composition, source, density [g/cm³]
"Cu5FeS4 (high-bornite, cubic, natural specimen, 413 K)", measured, 5.008
Tb (293 K), measured, 8.25
"CaSO4 (Cmcm, anhydrite)", measured, 2.9
"Sr4OCl6 (hexagonal, X-ray density)", measured, 3.47
"ThSe (Fm-3m, NaCl type, X-ray density)", measured, 10.2
"CuSbS2 (chalcostibite, natural mineral, specific gravity)", measured, 4.959
"Cu2GeS3 (tetragonal, experimental, not X-ray)", measured, 4.46
PrB6, measured, 4.85